Task: give the experimental result for Zr (for Zr-Zr, 298 K).
Answer: bond length 3.17 Å